Laboratory data

Measurements on EuC6 (for Eu) yield a hyperfine field of 10.7 T. By experiment, one obtains for Ni0.9Zn0.1Fe2O4 (spinel, tetrahedral A site, for Fe) a hyperfine field of 51.5 T. Measurements on Fe (film, fcc (γ), antiferromagnetic saturation value, approximate, 18 Å film on Cu(001), for Fe) yield a hyperfine field of 2.4 T. By experiment, one obtains for Fe2O3 (maghemite (γ), A (tetrahedral) site, for Fe, 450 K) a hyperfine field of 47.6 T. By experiment, one obtains for BaFe12O19 (polycrystal, M-type hexaferrite, 2b site, for Fe, 298 K) a hyperfine field of 40 T. Measurements on Fe (regular substitutional site, for Fe) yield a hyperfine field of 33.8 T. Measurements on TbMn6Sn5.4Ga0.6 (Sn-2e site, moments perpendicular to c, for Sn, 200 K) yield a hyperfine field of 16.2 T. Measurements on Fe1.11Te (average, for Fe) yield a hyperfine field of 11 T. By experiment, one obtains for Pt0.07Co0.93 (at 195Pt nucleus, field negative, for Pt, 29 K) a hyperfine field of 77 T. By experiment, one obtains for Fe3O4 (magnetite, tetrahedral Fe3+ site (plus unpaired octahedral Fe3+), natural slightly non-stoichiometric meteoritic magnetite, for Fe, 300 K) a hyperfine field of 49.22 T. Measurements on Eu8Ga16Ge30 (Eu in small cages, static field from spectral fit, for Eu) yield a hyperfine field of 20 T. Measurements on FeOOH (feroxyhite (δ'), for Fe, 77 K) yield a hyperfine field of 52 T.